{"formula": "NiO (for Cr, 1603 to 1853 K)", "source": "experimental", "activation energy of diffusion [kJ/mol]": 230}
{"formula": "Ti (polycrystal, β, first (high-Q) term of two-exponential fit, for P, 1218 to 1873 K)", "source": "experimental", "activation energy of diffusion [kJ/mol]": 236.6}